Reported measurements

[measured] Ag (polycrystal, for Pb, 973 to 1098 K): activation energy of diffusion = 159.5 kJ/mol
[measured] Nb (for V, 1273 to 1673 K): activation energy of diffusion = 355.9 kJ/mol